Reported measurements

SrTiO3 (perovskite) | experimental | superconducting temperature 0.7 K
(Mo0.8Re0.2)80P10B10 (amorphous, liquid quenched) | experimental | superconducting temperature 8.71 K